Researchers measured UO2Cl2(H2O) (at 589 nm, least principal value) and found that its refractive index is 1.672. When As10Ge30S60 (amorphous, film, at 632.8 nm, before light exposure) is measured, the refractive index is 2.32. Researchers measured TiO2 (I41/amd, at 589 nm, anatase, least principal value) and found that its refractive index is 2.48. When SrAl3(PO4)2(OH)5(H2O) (at 589 nm, goyazite, natural mineral with minor Ba, along c) is measured, the refractive index is 1.63. When Na2SO4(H2O)10 (P21/c, at 589 nm, mirabilite, greatest principal value, 298 K) is measured, the refractive index is 1.398. When CaSO4(H2O)2 (gypsum, approximate single value) is measured, the refractive index is 1.5. When Cu (at 1000 nm) is measured, the refractive index is 0.224. Researchers measured SrSO4 (Pnma, at 589 nm, celestite, gem specimen, greatest principal value) and found that its refractive index is 1.635. When LiCaAlF6 (P-31c, at 589 nm, colquiriite, along c) is measured, the refractive index is 1.385. When CuInS2 (at 900 nm, along c) is measured, the refractive index is 2.7713. When Na3Li3Al2F12 (at 589 nm, cryolithionite) is measured, the refractive index is 1.34. When Al2(SO4)(OH)4(H2O)7 (P21/c, at 589 nm, aluminite, greatest principal value) is measured, the refractive index is 1.47.